Values from experiment

In the laboratory, AuV3 (Pm-3n, Cr3Si type) shows a superconducting temperature of 3.22 K. According to lab measurements, V (crystalline bulk element, uncharged) has a superconducting temperature of 5.4 K.